Measurements on Al23O27N5 (ceramic, AlON, 303 to 673 K) yield a linear thermal expansion coefficient of 6.4 10⁻⁶/K. Measurements on Zr (Im-3m, polycrystal, bcc, provisional value, 1600 K) yield a linear thermal expansion coefficient of 10 10⁻⁶/K. By experiment, one obtains for BeO (293 to 2273 K) a linear thermal expansion coefficient of 11 10⁻⁶/K. By experiment, one obtains for Y3Al5O12 (Nd-doped laser crystal) a linear thermal expansion coefficient of 6.9 10⁻⁶/K. Measurements on Y3Fe4.3Al0.7O12 (polycrystal, garnet, 623 K) yield a linear thermal expansion coefficient of 10 10⁻⁶/K. Measurements on LiGaO2 (orthorhombic, along c) yield a linear thermal expansion coefficient of 7 10⁻⁶/K. By experiment, one obtains for CaMgSi2O6 (diopside, along b) a linear thermal expansion coefficient of 19 10⁻⁶/K. By experiment, one obtains for Cu (commercial purity, typical value, 298 K) a linear thermal expansion coefficient of 16 10⁻⁶/K.